Values from experiment

TiS2 (298.15 K) by measurement -> heat capacity 67.9 J/(mol K)
Mn (α, 293 K) by measurement -> heat capacity 26.1 J/(mol K)
KI (298 K) by measurement -> heat capacity 52.9 J/(mol K)
Th (mean over the temperature range, 273 to 373 K) by measurement -> heat capacity 26.77 J/(mol K)
KCl (273 K) by measurement -> heat capacity 50.57 J/(mol K)
Be3Al2Si6O18 (beryl, mean over range, transparent, 285 to 373 K) by measurement -> heat capacity 464.6 J/(mol K)
Bi2O3 by measurement -> heat capacity 118 J/(mol K)
Ga (298 K) by measurement -> heat capacity 25.7 J/(mol K)
Zn (P63/mmc, hcp, 298.15 K) by measurement -> heat capacity 25.4 J/(mol K)
Pr (298 K) by measurement -> heat capacity 27.8 J/(mol K)
Sn (mean over 20 to 100 C, 293 to 373 K) by measurement -> heat capacity 26.4 J/(mol K)
K2O (crIII, 298.15 K) by measurement -> heat capacity 72 J/(mol K)
Er (hcp, 293 K) by measurement -> heat capacity 30.1 J/(mol K)
MgCl2 (R-3m, C19, 298 K) by measurement -> heat capacity 71.3 J/(mol K)
P (yellow, 293 K) by measurement -> heat capacity 23.3 J/(mol K)
Mg(OH)2 (298 K) by measurement -> heat capacity 77.03 J/(mol K)